As measured, Cu2OCl2 (Fddd, melanothallite) is found to have a Néel temperature of 70 K. Fe2O3 (α, weak ferromagnet) was studied experimentally, and its Néel temperature equals 956 K. As measured, ErFeO3 (rare-earth sublattice ordering only) is found to have a Néel temperature of 4.1 K. As measured, EuCr0.3Fe0.7O3 is found to have a Néel temperature of 415 K. DyFeO3 (rare-earth sublattice ordering only) was studied experimentally, and its Néel temperature equals 3.5 K. As measured, Mn is found to have a Néel temperature of 95 K. IrMnGa was studied experimentally, and its Néel temperature equals 60 K. As measured, CoO is found to have a Néel temperature of 291 K.